{"formula": "Si ((001) face, n-type, with NiSi2)", "source": "experimental", "Schottky barrier for electrons [eV]": 0.4}
{"formula": "Si (n-type, highest reported value, with TiSi2)", "source": "experimental", "Schottky barrier for electrons [eV]": 0.6}
{"formula": "SiC (F-43m, film, (100) face, 3C, grown on Si, with Au)", "source": "experimental", "Schottky barrier for electrons [eV]": 1.15}
{"formula": "SiC (P63mc, (0001) face, 4H, as deposited, with Ti0.58W0.42)", "source": "experimental", "Schottky barrier for electrons [eV]": 1.22}
{"formula": "ZnSe ((001) face, laterally homogeneous contact, with Zn)", "source": "experimental", "Schottky barrier for electrons [eV]": 0.85}
{"formula": "Si (lightly doped n-type, with Ta)", "source": "experimental", "Schottky barrier for electrons [eV]": 0.66}
{"formula": "CdSe (vacuum cleaved, with Ag, 300 K)", "source": "experimental", "Schottky barrier for electrons [eV]": 0.43}
{"formula": "SiC (6H, n-type, Si face, with Al, 150 K)", "source": "experimental", "Schottky barrier for electrons [eV]": 0.26}
{"formula": "Si (n-type, low doping, with NiSi)", "source": "experimental", "Schottky barrier for electrons [eV]": 0.67}
{"formula": "Si (n-type, with PtSi)", "source": "experimental", "Schottky barrier for electrons [eV]": 0.84}
{"formula": "Si ((111) face, type-A epitaxial NiSi2, with NiSi2)", "source": "experimental", "Schottky barrier for electrons [eV]": 0.65}
{"formula": "SiC (3C, n-type, with Au, 300 K)", "source": "experimental", "Schottky barrier for electrons [eV]": 1.2}
{"formula": "GaN (1.3e+17 carriers per cm³, neutron-irradiated 60 h (DTN area), high 14C content, leaky non-ideal diode, at 1 MHz, with Pt)", "source": "experimental", "Schottky barrier for electrons [eV]": 0.363}
{"formula": "TiO2 (approximate, junction annealed in air at 250 C, with Au)", "source": "experimental", "Schottky barrier for electrons [eV]": 0.9}
{"formula": "SiO2 (amorphous, film, with Ag)", "source": "experimental", "Schottky barrier for electrons [eV]": 4.2}
{"formula": "Si (n-type Si, with Pt2Si)", "source": "experimental", "Schottky barrier for electrons [eV]": 0.85}
{"formula": "ZnO (film, with Ag)", "source": "experimental", "Schottky barrier for electrons [eV]": 0.736}
{"formula": "GaP ((-1-1-1) face, n-type, chemically etched, heated to 120 C in vacuum before metallisation, with Al, 300 K)", "source": "experimental", "Schottky barrier for electrons [eV]": 1.06}
{"formula": "Si ((100) face, 15 s wet etched, possible thin interfacial layer, with Au, 298 K)", "source": "experimental", "Schottky barrier for electrons [eV]": 0.99}
{"formula": "Si ((001) face, n-type, laterally homogeneous, image-force lowering not corrected, with PtSi)", "source": "experimental", "Schottky barrier for electrons [eV]": 0.86}
{"formula": "GaAs (n-type, with Au, 300 K)", "source": "experimental", "Schottky barrier for electrons [eV]": 0.95}
{"formula": "CuInSe2 (effective barrier height, with Au)", "source": "experimental", "Schottky barrier for electrons [eV]": 0.47}
{"formula": "Si ((111) face, n-type, cleaved surface, with Ag)", "source": "experimental", "Schottky barrier for electrons [eV]": 0.79}
{"formula": "SiC (P63mc, (0001) face, 4H, as deposited, with Ti)", "source": "experimental", "Schottky barrier for electrons [eV]": 1.1}
{"formula": "GaN ((0001) face, laterally homogeneous, image-force corrected, with Ni)", "source": "experimental", "Schottky barrier for electrons [eV]": 0.84}
{"formula": "Si ((111) face, type-A interface, laterally homogeneous, with NiSi2)", "source": "experimental", "Schottky barrier for electrons [eV]": 0.66}
{"formula": "GaN (film, unintentionally doped n-type, approximate, excess current neglected, with Pt)", "source": "experimental", "Schottky barrier for electrons [eV]": 0.8}
{"formula": "SiC ((0001) face, 6H, n-type, 15 A Cu, after annealing up to 900 K, with Cu)", "source": "experimental", "Schottky barrier for electrons [eV]": 0.7}
{"formula": "Si ((111) face, n-type, with Pd2Si)", "source": "experimental", "Schottky barrier for electrons [eV]": 0.73}
{"formula": "Si (n-type, about 0.5 ohm cm, with Au)", "source": "experimental", "Schottky barrier for electrons [eV]": 0.73}
{"formula": "ZnS (n-type, highest reported value, with Ta, 300 K)", "source": "experimental", "Schottky barrier for electrons [eV]": 1.1}
{"formula": "SiC (P63mc, 4H, n-type, with Ni, 300 K)", "source": "experimental", "Schottky barrier for electrons [eV]": 1.7}